Laboratory data

LiClO4(H2O)3 (298 K) was studied experimentally, and its standard entropy equals 254.8 J/(mol K).
CaC2 (I4/mmm, tetragonal C11, 298 K) was studied experimentally, and its standard entropy equals 70.3 J/(mol K).